{"formula": "CuGaSe2 (I-42d, chalcopyrite, for Cu-Se)", "source": "measured", "bond length [Å]": 2.4}